Measurements on La0.7Ca0.15Sr0.15MnO3 (R-3c, polycrystal, rhombohedral perovskite, for Mn-O, 298 K) yield a bond length of 2 Å. Measurements on Mn8O10Cl3 (I4/mmm, tetragonal, Mn(5) site, MnCl6 octahedron, shorter distance, for Mn-Cl, 298 K) yield a bond length of 2.6 Å. Measurements on Nb3Cl8 (P-3m1, α, within Nb3 triangle, for Nb-Nb) yield a bond length of 2.8 Å. By experiment, one obtains for Cs11O3Rb7 (P212121, mean, Cs coordinated by two O, for Cs-O) a bond length of 2.9 Å.